Laboratory data

compound, source, formation enthalpy [kcal/mol]
"MnSO4(H2O)5 (re-evaluated, 298 K)", experimental, -610.2
Ni7S6 (298 K), experimental, -133.5
Mg2C3 (298 K), experimental, 17
PuF4 (298 K), experimental, -414